Values from experiment

KAl3(SO4)2(OH)6 (at 589 nm, alunite, uniaxial positive) by measurement -> birefringence 0.02
Al2Si2O5(OH)4 (at 589 nm, kaolinite) by measurement -> birefringence 0.005
CdS (at 589 nm, hexagonal) by measurement -> birefringence 0.023
AlO(OH) (Pnma, at 589 nm, diaspore) by measurement -> birefringence 0.04
MgAl2(PO4)2(OH)2 (at 589 nm, lazulite) by measurement -> birefringence 0.031
NaAlSi3O8 (P-1, at 589 nm, albite) by measurement -> birefringence 0.01
Be2SiO4 (R-3, phenakite) by measurement -> birefringence 0.016
Al7(BO3)(SiO4)3O3 (dumortierite) by measurement -> birefringence 0.037
CaCO3 (at 589 nm, aragonite) by measurement -> birefringence 0.15
Fe2(OH)3PO4 (at 589 nm, kraurite) by measurement -> birefringence 0.055
Al2Si2O5(OH)4 (at 589 nm, dickite) by measurement -> birefringence 0.006